- Cu8GeSe6 (β, hexagonal): unit cell (lab-measured) a = 7.322 Å
- Ti (P63/mmc, α, hexagonal close-packed, 294 K): unit cell (lab-measured) a = 2.951 Å, c = 4.682 Å